compound	magnetic order (measured)
CrAs (F-43m, film, zincblende, epitaxial on GaAs, ferromagnetic at room temperature)	ferromagnetic
Cs2MnCoF6 (12R)	ferrimagnetic
Fe3O4 (magnetite, spinel type)	ferrimagnetic
CuCrS2	antiferromagnetic
Fe0.46Zn0.54F2 (zero applied field)	antiferromagnetic
NiTiF6(H2O)6 (R-3)	ferromagnetic
Fe2GeS4	antiferromagnetic
Mn4.85Fe0.15Ge3 (P63/mcm, D8_8, 10 K)	ferromagnetic
BaNiF4	antiferromagnetic
GdCrO3 (orthorhombic)	antiferromagnetic
FeMn (γ, disordered alloy)	antiferromagnetic
CrI3 (monolayer, Ising, out-of-plane)	ferromagnetic
Cr (Im-3m, bcc, incommensurate spin-density wave)	antiferromagnetic
La0.67Sr0.33MnO3 (rhombohedral)	ferromagnetic
MnCu2In (Fe3Al type)	ferromagnetic
Mn3Ge (I4/mmm, D0_22)	ferrimagnetic
Mn0.9Zn1.4Sn0.7O4 (Fd-3m, spinel)	ferrimagnetic
Al2CoCrFeNi (bcc)	ferromagnetic
NpIr2 (cubic)	antiferromagnetic
HoMn2H2 (Fd-3m, C15)	antiferromagnetic
ErFe3(BO3)4 (huntite type, easy-plane, below the Neel temperature)	antiferromagnetic
Rb2MnCl4 (perovskite-type layer structure)	antiferromagnetic
Bi0.18Ca0.82MnO3 (charge-ordered insulating ground state)	antiferromagnetic
Mn3PdN	antiferromagnetic